Measured properties

Ca2BaSi3O9 (at 486.1 nm, in the basal plane) was studied experimentally, and its refractive index equals 1.69. As measured, NaAlSi2O6 (C2/c, at 589 nm, jadeite, greatest principal value) is found to have a refractive index of 1.67. As measured, LiTaO3 (at 1200 nm, in the basal plane) is found to have a refractive index of 2.1305. Al6(BO3)5F3 (P63/m, at 589 nm, jeremejevite, uniaxial outer zone, in the basal plane) was studied experimentally, and its refractive index equals 1.653. ZrSiO4 (I41/amd, at 589 nm, zircon, in the basal plane) was studied experimentally, and its refractive index equals 1.91. Fe3Al2(SiO4)3 (Ia-3d, at 589 nm, almandine, approximate) was studied experimentally, and its refractive index equals 1.83. GaAs (F-43m, at 5100 nm, zincblende) was studied experimentally, and its refractive index equals 3.3. NaBH4 (at 589 nm) was studied experimentally, and its refractive index equals 1.547. As measured, NaCaAlF6(H2O) (at 589 nm, pachnolite, optically anisotropic) is found to have a refractive index of 1.413. As measured, CaAl2Si4O12(H2O)6 (at 589 nm, chabazite, natural, pseudo-rhombohedral, least principal value) is found to have a refractive index of 1.4848. As measured, NaSr3Al3F16 (at 589 nm, jarlite, least principal value) is found to have a refractive index of 1.429. As measured, (UO2)2H2(SO4)3(H2O)5 (at 589 nm, middle principal value) is found to have a refractive index of 1.586. Mn3Al2Si3O12 (at 589 nm, garnet) was studied experimentally, and its refractive index equals 1.8. AlO(OH) (at 589 nm, boehmite, single value for anisotropic crystal) was studied experimentally, and its refractive index equals 1.65. CaMoO4 was studied experimentally, and its refractive index equals 1.97. As measured, Mn3B7O13Cl (Pca21, at 589 nm, chambersite, least principal value) is found to have a refractive index of 1.732.